Experimental results

As measured, Rb3(AlS2)3(GeS2)7 is found to have a unit cell of a = 6.754 Å, b = 37.782 Å, c = 6.752 Å.

Fe (Fm-3m, γ, fcc) was studied experimentally, and its unit cell equals a = 3.59 Å.

As measured, K2NaBi(NO2)6 (J2_1 or related) is found to have a unit cell of a = 10.9 Å.

As measured, K2Co(NCS)4(H2O)3 is found to have a unit cell of a = 11.116 Å, b = 12.981 Å, c = 5.354 Å.

As measured, (NH4)2Mo2O7 (triclinic) is found to have a unit cell of a = 7.947 Å, b = 7.282 Å, c = 7.269 Å.

As measured, HSbO3(H2O)0.5 (Fd-3m) is found to have a unit cell of a = 10.362 Å.

Rb4SnS4 (cubic) was studied experimentally, and its unit cell equals a = 13.422 Å.

BeAl2O4 (chrysoberyl, olivine type) was studied experimentally, and its unit cell equals a = 5.476 Å, b = 9.404 Å, c = 4.427 Å.

As measured, CuPrSe2 (monoclinic, P2_1/b setting, c unique) is found to have a unit cell of a = 6.68 Å, b = 7.12 Å, c = 7.45 Å.

Ca2GaTaO6 (powder, doped with 0.03 Sm3+ per formula unit) was studied experimentally, and its unit cell equals a = 5.427 Å, b = 7.718 Å, c = 5.511 Å.

MgSiO3 (perovskite, 300 K) was studied experimentally, and its unit cell equals c = 6.897 Å.

As measured, Er2Fe17N2.7 (P63/mmc, Th2Ni17 type) is found to have a unit cell of a = 8.61 Å, c = 8.46 Å.

As measured, Ti5Sn3 (P63/mcm, D8_8, Mn5Si3 type) is found to have a unit cell of a = 8.049 Å, c = 5.454 Å.

LiNO3(H2O)3 was studied experimentally, and its unit cell equals a = 6.802 Å, b = 12.713 Å, c = 5.999 Å.

Sn2SI2 (β, orthorhombic) was studied experimentally, and its unit cell equals c = 4.391 Å.

As measured, HgSe (cubic) is found to have a unit cell of a = 6.084 Å.

Ca3B2N4 (β, cubic) was studied experimentally, and its unit cell equals a = 7.322 Å.

As measured, Ag2Hg3 (γ, cubic, composition given as 56-57% Hg) is found to have a unit cell of a = 10.046 Å.

Y2Mo2O7 (Fd-3m, polycrystal, pyrochlore, approximate) was studied experimentally, and its unit cell equals a = 10.2 Å.

As measured, BaTiO3 (orthorhombic, pseudo-monoclinic perovskite subcell, 183 K) is found to have a unit cell of a = 4.013 Å, b = 3.976 Å, c = 4.013 Å.

As measured, Co(NH3)6NpO4(OH)2(H2O)2 is found to have a unit cell of a = 6.778 Å, b = 8.449 Å, c = 12.448 Å.

As measured, FeAsS (arsenopyrite, natural crystal, slightly As-rich) is found to have a unit cell of a = 5.769 Å.

Cu1.25Ho5Pb2.875S11 (orthorhombic) was studied experimentally, and its unit cell equals a = 3.94 Å, b = 13.022 Å.

HgNaPO4 was studied experimentally, and its unit cell equals a = 5.883 Å, b = 9.401 Å, c = 6.448 Å.